CuIn(Se0.5S0.5)2 (film, 3d3/2, for In) by measurement -> core-level binding energy 452.1 eV
SiO2 (amorphous, film, 2p, component for 120 deg Si-O-Si angle, film on Si, for Si) by measurement -> core-level binding energy 102.05 eV
Ba7Nb3.8Mo1.2O20.1 (P-3m1, 7H polytype, 3d3/2, hydrated sample, for Mo, 298 K) by measurement -> core-level binding energy 236.5 eV
Cu0.64Zn0.36 (2p3/2, for Cu) by measurement -> core-level binding energy 932.6 eV
BaTiO3 (3p3/2, O 1s set at 531.0 eV, for Ti) by measurement -> core-level binding energy 38.6 eV
Er (5p, doublet not resolved, for Er) by measurement -> core-level binding energy 29 eV
Na2PtCl4 (4d5/2, referenced to C 1s = 284.6 eV, for Pt) by measurement -> core-level binding energy 316.7 eV
Tb (5p, unsplit, for Tb) by measurement -> core-level binding energy 26 eV
SnSe (Se 3d (3/2, 5/2 unresolved), for Se) by measurement -> core-level binding energy 54.2 eV
SrO (Sr 3d5/2, for Sr) by measurement -> core-level binding energy 135.1 eV
V2O5 (2s, for V) by measurement -> core-level binding energy 632 eV
Bi (5d3/2, for Bi) by measurement -> core-level binding energy 27.4 eV
Sc (2s, apparently relative to vacuum level, for Sc) by measurement -> core-level binding energy 501.5 eV
Ag (3d5/2, spectrometer calibration value, for Ag) by measurement -> core-level binding energy 368 eV
C3N4 (powder, graphitic, N 1s, C-N=C nitrogen, adventitious C 1s at 284.62 eV, for N) by measurement -> core-level binding energy 398.31 eV
Ba (N4, for Ba) by measurement -> core-level binding energy 93 eV
ZrO2 (film, 1s, approximate, for O) by measurement -> core-level binding energy 529.8 eV
Fe2O3 (main Fe line, for Fe) by measurement -> core-level binding energy 711 eV
Li2Si2O5 (polycrystal, O 1s, bridging oxygen, lower component, glass ceramic crystallized at 1 atm, for O) by measurement -> core-level binding energy 531.7 eV
Ta2O5 (amorphous, film, 4f7/2, approximate value, for Ta) by measurement -> core-level binding energy 26.5 eV
ZnFe2O4 (2p3/2, for Zn) by measurement -> core-level binding energy 1021.5 eV
Bi2WO6 (powder, orthorhombic, 4f7/2, for Bi) by measurement -> core-level binding energy 158.9 eV
Pd0.138Ag0.862 (3d3/2, for Pd) by measurement -> core-level binding energy 340.1 eV
Cs (M4, for Cs) by measurement -> core-level binding energy 740 eV
YbF3 (4d5/2, for Yb) by measurement -> core-level binding energy 189.7 eV
BaF2 (Fm-3m, fluorite, 5p, charging and energy reference uncertain, for Ba) by measurement -> core-level binding energy 23.6 eV
Cr(OH)3 (film, 2p1/2, in passive film on Ni superalloy, for Cr) by measurement -> core-level binding energy 587.4 eV
MgO (O 1s, for O) by measurement -> core-level binding energy 532.1 eV
Co (film, 2p3/2, sputter-cleaned, Au 4f7/2 at 84 eV, for Co) by measurement -> core-level binding energy 778 eV
ZnO (powder, O 1s, for O) by measurement -> core-level binding energy 530.2 eV
Bi2WO6 (powder, orthorhombic Aurivillius, 4f7/2, C-doped sample calcined at 500 C, for Bi) by measurement -> core-level binding energy 158.66 eV
GeO2 (3s, for Ge) by measurement -> core-level binding energy 184 eV